Laboratory data

## Mg (dilute Au impurity in host (197Pt-doped), relative to Au metal, for Au, 4.2 K)
Measured results
isomer shift: 6.3 mm/s

## AuAl2 (relative to 197Au in Pt source, for Au)
Measured results
isomer shift: 5.97 mm/s

## Fe3Fe2Si3O12 (Ia-3d, garnet, relative to Fe; octahedral Fe3+; quenched from 9.7 GPa, 1100 C, for Fe, 298 K)
Measured results
isomer shift: 0.36 mm/s

## FeN0.102 (Fm-3m, austenite, vs alpha-Fe at room temperature; Fe with no near N neighbours (ordered-model fit), for Fe)
Measured results
isomer shift: -0.11 mm/s

## EuF3 (153Eu 103-keV transition, relative to Eu2O3, for Eu, 4.2 K)
Measured results
isomer shift: 0.94 mm/s

## Na2TeO3 (vs 125I/Cu source, taking TeO2 as +0.91, for Te, 80 K)
Measured results
isomer shift: 0.35 mm/s

## CoSb2O6 (relative to BaSnO3 source, for Sb, 4.2 K)
Measured results
isomer shift: -0.16 mm/s

## RuO2 (relative to Ru metal, for Ru, 4.2 K)
Measured results
isomer shift: -0.23 mm/s

## Fe3(PO4)2(H2O)8 (relative to Fe metal, for Fe)
Measured results
isomer shift: 1.38 mm/s

## K3Fe(CN)6 (relative to alpha-Fe, for Fe, 298 K)
Measured results
isomer shift: -0.124 mm/s

## K2Os(CN)5NO(H2O) (189Os 36.2 keV transition, relative to 189Ir metal source, for Os)
Measured results
isomer shift: 0.59 mm/s

## Fe9O3(Si6O17)(OH)5 (P21/c, deerite, vs alpha-Fe; Fe2+ doublet with splitting 3.10; natural sample, minor Mg, Al, for Fe, 77 K)
Measured results
isomer shift: 1.34 mm/s

## CuMnSb (relative to SnO2 source, for Sb)
Measured results
isomer shift: -7.6 mm/s

## Sr2Sn2(NO3)F7(H2O)2 (against alpha-Sn, for Sn, 80 K)
Measured results
isomer shift: 1.35 mm/s

## Fe3O4 (against metallic Fe; Fe2+ B site, for Fe, 77 K)
Measured results
isomer shift: 0.94 mm/s

## Ni0.53Fe2.43O4 (spinel, against Fe metal; Fe2+ sextet, site not settled, for Fe, 87 K)
Measured results
isomer shift: 0.94 mm/s